Laboratory data

Experiment gives LiFePO4 (powder, olivine) a unit cell of a = 10.322 Å, b = 6.003 Å, c = 4.695 Å.
Experiments find that Mn66Ga20As14 (metastable hexagonal phase) has a unit cell of a = 4.065 Å, c = 5.05 Å.
Experiments find that SmS (film, semiconducting phase, unimplanted part of P-implanted film) has a unit cell of a = 5.94 Å.
Experiments find that Nd0.5Ca0.15Sr0.35MnO3 (polycrystal, orthorhombic perovskite) has a unit cell of a = 5.417 Å, b = 7.641 Å, c = 5.434 Å.